Q: What melting point has been measured for CaO?
A: 2920 °C.

Q: What melting point has been measured for Cu0.345Zn0.655 (I-43m, γ, D8_2 cubic, 65.3-65.7 at% Zn, midpoint of solidification range)?
A: 790 °C.

Q: What melting point has been measured for Ca2Al2SiO7 (tetragonal, congruent)?
A: 1590 °C.

Q: What melting point has been measured for Se (gray hexagonal)?
A: 217 °C.

Task: give the experimental result for Li2B4O7.
Answer: melting point 890 °C

Task: give the experimental result for Na4P2O7(Na2MoO4)2 (congruent).
Answer: melting point 820 °C

Task: give the experimental result for Pt0.798Ir0.202 (solidus).
Answer: melting point 1820 °C

Q: What melting point has been measured for LiOH (P4/nmm)?
A: 462 °C.

Q: What melting point has been measured for FeBe5 (fcc MgCu2 type, incongruent, peritectic)?
A: 1380 °C.

Q: What melting point has been measured for H2Te?
A: -48 °C.

Task: give the experimental result for CsBrCl2.
Answer: melting point 205 °C

Task: give the experimental result for BiB3O6.
Answer: melting point 708 °C

Q: What melting point has been measured for W2B5 (P63/mmc, W2B5 type)?
A: 2300 °C.

Task: give the experimental result for UAl4 (orthorhombic, incongruent, peritectic).
Answer: melting point 745 °C

Q: What melting point has been measured for MgAl2O4?
A: 2130 °C.

Q: What melting point has been measured for SrB2O4?
A: 1160 °C.

Task: give the experimental result for Sn(NO3)4.
Answer: melting point 91 °C

Task: give the experimental result for Cr23C6.
Answer: melting point 1500 °C

Task: give the experimental result for RuO4 (brown modification).
Answer: melting point 27 °C

Task: give the experimental result for PbS.
Answer: melting point 1140 °C

Q: What melting point has been measured for Fe2SiO4 (fayalite, congruent, in equilibrium with metallic iron)?
A: 1210 °C.

Task: give the experimental result for Na2CO3(H2O)10 (incongruent, loses water at 33.5 C).
Answer: melting point 34 °C

Task: give the experimental result for MoOCl3 (in sealed tube).
Answer: melting point 302 °C

Task: give the experimental result for MoO3 (sublimates above 650 C).
Answer: melting point 795 °C

Task: give the experimental result for FeAl3.
Answer: melting point 1160 °C

Task: give the experimental result for Pb6Sb2Bi6Se18 (orthorhombic, congruent).
Answer: melting point 677 °C

Task: give the experimental result for PuB6 (incongruent).
Answer: melting point 2100 °C

Task: give the experimental result for PuF3 (P-3c1, LaF3 type).
Answer: melting point 1420 °C

Task: give the experimental result for Ag3AsS3 (proustite).
Answer: melting point 480 °C

Q: What melting point has been measured for Dy2O3?
A: 2380 °C.

Task: give the experimental result for KN(SO2F)2.
Answer: melting point 100 °C

Q: What melting point has been measured for Pr2Fe17 (R-3m, Th2Zn17 type, incongruent (peritectic))?
A: 1100 °C.